Experimental results

compound, source, activation energy of diffusion [eV]
"ScH1.8 (for H, 663 to 1053 K)", measured, 0.73
"TiC0.97 (for Ti, 2073 to 2473 K)", measured, 7.6
"LiNbO3 (MgO-doped, effective, proton exchange in benzoic acid, for H, along a)", measured, 0.949
Si (for Sn), measured, 4.2